FeS2 (Pnnm, marcasite, from specific gravity) was studied experimentally, and its density equals 4.89 g/cm³.
As measured, KAlSi2O6 (I41/a, leucite, calculated from X-ray cell) is found to have a density of 2.472 g/cm³.
As measured, Ni (from specific gravity, average value) is found to have a density of 8.9 g/cm³.
Te (given as specific gravity) was studied experimentally, and its density equals 6.25 g/cm³.
BaAl2Si2O8 (celsian, natural mineral, 95 mol% celsian) was studied experimentally, and its density equals 3.31 g/cm³.
As measured, Ba2NaNb5O15 (orthorhombic) is found to have a density of 5.3 g/cm³.
Co (specific gravity 60/60 F, 289 K) was studied experimentally, and its density equals 8.9 g/cm³.
NaH2AsO4(H2O) was studied experimentally, and its density equals 2.5 g/cm³.
TaC (given as specific gravity) was studied experimentally, and its density equals 14.5 g/cm³.
As measured, Fe2SiO4 (α (olivine), 300 K) is found to have a density of 4.404 g/cm³.
As measured, Si3N4 (P31c, α) is found to have a density of 3.169 g/cm³.
(NH4)NiGa1.84In0.16(PO4)3(H2O)2 (calculated from X-ray cell) was studied experimentally, and its density equals 3.158 g/cm³.
As measured, MgIn2S4 (Fd-3m, spinel) is found to have a density of 4.132 g/cm³.
As measured, S (293 K) is found to have a density of 2.069 g/cm³.
As measured, P (293 K) is found to have a density of 1.83 g/cm³.
As measured, PuS (theoretical (full) density) is found to have a density of 10.6 g/cm³.
As measured, CaHAsO4(H2O) (orthorhombic) is found to have a density of 2.962 g/cm³.
Pb9Cu8Ag3Cl21(OH)16(H2O) (boleite) was studied experimentally, and its density equals 5.1 g/cm³.
As measured, PbMoO4 (wulfenite) is found to have a density of 6.815 g/cm³.
Al2SiO5 (P-1, kyanite) was studied experimentally, and its density equals 3.58 g/cm³.
MnSO4(H2O)1 (monoclinic, 298 K) was studied experimentally, and its density equals 2.95 g/cm³.
Ag2P3 (293 K) was studied experimentally, and its density equals 4.63 g/cm³.
Pt0.899Ir0.101 (10 wt% Ir alloy) was studied experimentally, and its density equals 21.5 g/cm³.
As measured, MnWO4 (monoclinic) is found to have a density of 7.261 g/cm³.